Experimental results

compound & method & unit cell \\
\hline
Li2BeF4 (Be2SiO4 type, hexagonal cell) & experiment & a = 13.29 Å, c = 8.91 Å \\
Mg2Zn3 (equilibrium precipitate in Mg-Zn alloy, cell angle gamma 138 deg) & experiment & a = 17.24 Å, b = 14.45 Å, c = 5.2 Å \\
AgAlO2 (P63/mmc, 2H) & experiment & a = 2.896 Å, c = 12.219 Å \\
BaPb0.75Sb0.25O3 (tetragonal perovskite, 298 K) & experiment & a = 6.028 Å, c = 8.511 Å \\
AgLa3SiS7 (hexagonal) & experiment & c = 5.76 Å \\
La6PdGe2S14 (monoclinic, 173 K) & experiment & a = 10.226 Å, b = 5.838 Å, c = 10.32 Å \\
Nb0.334Ti0.193Zr0.473 (Im-3m, β (bcc)) & experiment & a = 3.42 Å \\
YbNd2S4 (I-43d, Th3P4 type) & experiment & a = 8.512 Å \\
CuNd3GeS7 (hexagonal) & experiment & a = 10.1 Å \\
Fe0.2Rh0.8 (fcc, quenched from 1200 °C in H2) & experiment & a = 3.782 Å \\
FeOCl & experiment & b = 7.92 Å \\
Ca3Al2(SiO4)3 (grossular, monoclinic, natural crystal, after heating) & experiment & a = 11.837 Å, b = 11.84 Å, c = 11.836 Å \\